Reported measurements

## Ag2CdGeS4 (orthorhombic, Pmn2_1)
Experimental results
unit cell: b = 6.831 Å

## LiAlSiO4 (hexagonal, a = 5.27 Å cell)
Experimental results
unit cell: a = 5.27 Å, c = 11.25 Å

## Co (Fm-3m, fcc, 291 K)
Experimental results
unit cell: a = 3.537 Å

## Ga2O3 (β)
Experimental results
unit cell: a = 12.214 Å, b = 3.037 Å, c = 5.798 Å

## Mn0.523Ni0.477 (Im-3m, bcc, 1018 K)
Experimental results
unit cell: a = 2.974 Å

## Dy4Ir7Ge6 (Im-3m, U4Re7Si6 type)
Experimental results
unit cell: a = 8.322 Å

## Ce3Ru2C5 (hexagonal)
Experimental results
unit cell: a = 8.792 Å, c = 5.298 Å

## Ca2SiO4 (powder, α'L, 14 nm crystallites, sintered at 650 °C)
Experimental results
unit cell: a = 20.292 Å, b = 9.567 Å, c = 5.639 Å